Values from experiment

Hg0.3Cd0.7Te ((111) face, I:KI:HBr etched surface, with Ag) by measurement -> Schottky barrier for electrons 0.787 eV
GaAs (film, 1e+16 carriers per cm³, MOCVD-grown GaAs, metal deposited in UHV, with Sm) by measurement -> Schottky barrier for electrons 0.75 eV
Si (n-type, with RhSi) by measurement -> Schottky barrier for electrons 0.74 eV
Si ((111) face, n-type, with Au) by measurement -> Schottky barrier for electrons 0.78 eV
Ga2O3 ((-201) face, β, with Pt) by measurement -> Schottky barrier for electrons 1.01 eV
SiC (P63mc, (0001) face, 4H, not annealed, with Ti) by measurement -> Schottky barrier for electrons 1.27 eV
GaN (annealed 5 min at 600 °C in N2, ideality factor 1.19, with Ni) by measurement -> Schottky barrier for electrons 0.86 eV
AlAs (n-type, typical value, with Au) by measurement -> Schottky barrier for electrons 1.2 eV